Values from experiment

Experiment gives Ag3AsS3 (at 1152 nm, proustite, d22, relative to LiNbO3 d31) a second-harmonic coefficient of 20 pm/V.
Experiments find that Li2B4O7 (d31) has a second-harmonic coefficient of 0.12 pm/V.
Experiments find that HgS (at 10600 nm, cinnabar, d11) has a second-harmonic coefficient of 50 pm/V.
Experiments find that Gd2(MoO4)3 (orthorhombic, d33) has a second-harmonic coefficient of -0.04 pm/V.
Experiments find that Gd2(MoO4)3 (at 1064.2 nm, d15) has a second-harmonic coefficient of -2.6 pm/V.
Experiment gives BaTiO3 (at 1060 nm, tetragonal, d32, rescaled to newer KDP d36) a second-harmonic coefficient of 14 pm/V.
Experiment gives CdSe (at 10600 nm, hexagonal (6mm), d15) a second-harmonic coefficient of 18 pm/V.
Experiments find that LiNbO3 (at 1313 nm, d31, absolute value, doped 5 mol% MgO) has a second-harmonic coefficient of 3.4 pm/V.
Experiment gives CdSe (d31, for mid-infrared use) a second-harmonic coefficient of 18 pm/V.
Experiment gives RbH2AsO4 (at 694 nm, d36) a second-harmonic coefficient of 0.44 pm/V.
Experiments find that CsTiOAsO4 (at 1320 nm, d32) has a second-harmonic coefficient of 1.7 pm/V.
Experiments find that GaAs (at 844 nm, d14) has a second-harmonic coefficient of 137 pm/V.
Experiment gives NH4H2PO4 (d123, sign undetermined) a second-harmonic coefficient of 0.59 pm/V.
Experiment gives YCa4O(BO3)3 (at 1064.2 nm, d32) a second-harmonic coefficient of 2.4 pm/V.
Experiment gives K2La(NO3)5(H2O)2 (d31) a second-harmonic coefficient of 1.1 pm/V.
Experiments find that TeO2 (P41212, at 1328 nm, α, d14) has a second-harmonic coefficient of 0.36 pm/V.
Experiment gives Nd0.3Gd1.7(MoO4)3 (at 1060 nm, d32) a second-harmonic coefficient of 2.5 pm/V.
Experiment gives GaAs (d14) a second-harmonic coefficient of 90 pm/V.
Experiment gives GaP (at 3390 nm, chi(2)xyz, equal to 2 d14) a second-harmonic coefficient of 70 pm/V.
Experiments find that Ag3AsS3 (proustite, d22) has a second-harmonic coefficient of 13 pm/V.
Experiments find that ZnS (P63mc, at 1548 nm, α, d31) has a second-harmonic coefficient of 4.8 pm/V.
Experiment gives GaAs (d14, electronic part derived from Raman data) a second-harmonic coefficient of 100 pm/V.
Experiments find that CdHg(SCN)4 (at 1060 nm, tetragonal, d31) has a second-harmonic coefficient of 6.5 pm/V.
Experiment gives BPO4 (d36) a second-harmonic coefficient of 0.76 pm/V.